Experimental results

Measurements on Cu2MnAl (Heusler, 77 K) yield a saturation moment per atom of 0.925 μB.
Measurements on Ni0.8Fe0.2 (fcc, 0 K) yield a saturation moment per atom of 1 μB.
Measurements on Ni0.8991Rh0.1009 (from spontaneous magnetization) yield a saturation moment per atom of 0.606 μB.
Measurements on Li0.5Fe2.25Ga0.25O4 (quenched from 900 °C, 78 K) yield a saturation moment per atom of 0.429 μB.
By experiment, one obtains for Zn0.95Co0.05O (film) a saturation moment per atom of 0.045 μB.
Measurements on Fe1.67Ge (P63/mmc, Ni2In type (B8_2), extrapolated to 0 K) yield a saturation moment per atom of 0.994 μB.
Measurements on NdFe12B6 (R-3m, SrNi12B6 type, metastable compound, 4.2 K) yield a saturation moment per atom of 1.03 μB.
Measurements on Nd1.8Y1.2Fe5O12 (garnet, at 77 K, rises 0.46% per tesla, 77 K) yield a saturation moment per atom of 0.337 μB.
Measurements on Mg0.5Mn2.5O4 (spinel) yield a saturation moment per atom of 0.101 μB.
By experiment, one obtains for GdCo12B6 (R-3m, at 5 T, 4.2 K) a saturation moment per atom of 0.0942 μB.
By experiment, one obtains for La0.60Sr0.40Fe0.05Mn0.95O3 (perovskite, maximum field 2 T, 10 K) a saturation moment per atom of 0.6224 μB.
By experiment, one obtains for Fe3Si (Fm-3m, film, D0_3, about 67% D0_3 ordered, MBE-grown at 130 C on Ge(111), 300 K) a saturation moment per atom of 1.05 μB.
Measurements on PuPt (Cmcm, CrB type, approximate) yield a saturation moment per atom of 0.1 μB.
Measurements on Y3Sc0.9Fe4.1O12 (garnet, at 77 K, rises about 2% per tesla, 77 K) yield a saturation moment per atom of 0.273 μB.
Measurements on CoS2 (ground state) yield a saturation moment per atom of 0.28 μB.
By experiment, one obtains for NiFeAlO4 (quenched from 1350 C, extrapolated to 0 K) a saturation moment per atom of 0.06 μB.
Measurements on EuO (film, per Eu atom, 230 nm epitaxial film on MgO(001), for Eu) yield a saturation moment per atom of 6.88 μB.
By experiment, one obtains for Nd2Co7B3 (P6/mmm) a saturation moment per atom of 0.67 μB.
Measurements on Gd1.1Fe9.8Mo2.2 (I4/mmm, polycrystal, ThMn12 type, nominal composition, dominant phase, 298 K) yield a saturation moment per atom of 0.345 μB.
By experiment, one obtains for Ba2Ni2Fe12O22 (R-3m, Y-type hexaferrite, 0 K) a saturation moment per atom of 0.166 μB.
By experiment, one obtains for Fe0.929Al0.071 (extrapolated to 0 K) a saturation moment per atom of 2.05 μB.
Measurements on MnBi (P63/mmc, NiAs type) yield a saturation moment per atom of 1.98 μB.
Measurements on MnSb (P63/mmc, NiAs type, 0 K) yield a saturation moment per atom of 1.75 μB.
Measurements on Co (Im-3m, film, bcc, 3 nm film on GaAs(001)) yield a saturation moment per atom of 1.2 μB.
By experiment, one obtains for UPt (polycrystal, sample dependent, 0.4 to 0.5, 4.2 K) a saturation moment per atom of 0.225 μB.
By experiment, one obtains for CoS2 (Pa-3, pyrite) a saturation moment per atom of 0.27 μB.
Measurements on Co (P63/mmc, hcp) yield a saturation moment per atom of 1.708 μB.
Measurements on Fe (Im-3m, bcc, low temperature, from saturation magnetisation) yield a saturation moment per atom of 2.22 μB.
Measurements on Co (0 K) yield a saturation moment per atom of 1.715 μB.
Measurements on MnFe2O4 (Fd-3m, polycrystal, spinel, in 70 kOe field, 300 K) yield a saturation moment per atom of 0.471 μB.
Measurements on Cu2MnSn (printed as average moment per Mn atom) yield a saturation moment per atom of 1.02 μB.
By experiment, one obtains for MnFe2O4 (spinel) a saturation moment per atom of 0.65 μB.